Measured properties

formula & method & Young's modulus [GPa] \\
\hline
Ag (>99% pure) & experiment & 76 \\
Cd & experiment & 49.9 \\
Ta (polycrystal, 293 K) & experiment & 172 \\
TiAl (P4/mmm, polycrystal, L1_0 (gamma), single-phase, composition off-stoichiometric, as extruded, 873 K) & experiment & 162 \\
C (amorphous, film, diamond-like carbon, hydrogen-free DLC deposited at 1e-1 Pa) & experiment & 450 \\
Cu (polycrystal, oxygen-free copper, 99.9%) & experiment & 117 \\
BN (ceramic, hexagonal, hot-pressed, perpendicular to pressing direction) & experiment & 35 \\
Re (hexagonal, 773 K) & experiment & 379 \\
In (I4/mmm, tetragonal, In type) & experiment & 10.6 \\
ZrN (fcc) & experiment & 495 \\
WC & experiment & 706 \\
Sn (300 K) & experiment & 48.4 \\